Laboratory data

Measurements on Na0.5K0.5NbO3 (ceramic, perovskite, orthorhombic, poled, hot pressed) yield a piezoelectric coefficient d31 of -49 pC/N.